composition, source, formation enthalpy [kcal/mol]
FeCr2O4 (298 K), experimental, -341.9
SrCl2, experimental, -197.8
SeO2 (291 K), experimental, -56.36
CsO2 (298 K), experimental, -76
Mn3O4 (298 K), experimental, -325
GaAsO4 (298 K), experimental, -240.6
Co3O4 (298 K), experimental, -212
Na2WO4 (298 K), experimental, -370.2